compound, source, thermal conductivity [W/(m K)]
TiN (300 K), experimental, 19.2
Mg (573 K), experimental, 158.17
"Zn0.98Al0.02O (ball-milled sample, 1273 K)", experimental, 5
"Lu (along c, 298 K)", experimental, 23.3
"C (diamond, 400 K)", experimental, 652
"SiC (ceramic, hot-pressed, 1273 K)", experimental, 45
"Al6Si2O13 (ceramic, mullite, dense ceramic, 1673 K)", experimental, 3.89
Cu0.581Ni0.419 (273 K), experimental, 22.213
"Co (polycrystal, 400 K)", experimental, 84.8
"Bi (polycrystal, 298 K)", experimental, 7.8
"AgI (smoothed by polynomial fit in temperature, 298 K)", experimental, 0.402
"Y3Ga5O12 (Ia-3d, garnet)", experimental, 9
"Cu0.1TiS2 (lattice part, in-plane, in the basal plane, 800 K)", experimental, 0.8
"LiF (isotopically mixed, 50.1% 6Li, 150 K)", experimental, 37
"In (superconducting state; typical value, depends on purity and specimen size, 0.6 K)", experimental, 7
Ta (1273 K), experimental, 60.6
Ta (3200 K), experimental, 66.6
"Pb (pure, 291 K)", experimental, 34.6
"CaCO3 (R-3c, calcite, at Earth-surface temperature)", experimental, 3.3
"Ni (99.95% pure, 298 K)", experimental, 92
"Cu2GeS3 (high-temperature modification, stoichiometric sample)", experimental, 0.77
ZrO2 (1283 K), experimental, 1.97
"IrSb3 (Im-3, polycrystal, skutterudite, hot-pressed, 98% dense, 298 K)", experimental, 16
"Al0.99258Mn0.00742 (at solidus, along solidification direction, 932 K)", experimental, 178
"MgO (ceramic, 773 K)", experimental, 14
"Al2O3 (R-3c, sapphire, along 60° to c, 673 K)", experimental, 12.56
"Bi2Se3 (2.1e+19 carriers per cm³, tetradymite-type, n-type, in the basal plane, 300 K)", experimental, 3.1
"H2 (solid, para-hydrogen with 0.5% ortho, 6 K)", experimental, 30
"BN (ceramic, parallel to hot-pressing direction, 973 K)", experimental, 13.4
"C (film, trilayer graphene, three layers, exfoliated, on SiNx substrate, in the basal plane)", experimental, 327
Be (473 K), experimental, 144
"Ge2Sb2Se4Te (amorphous, film)", experimental, 0.17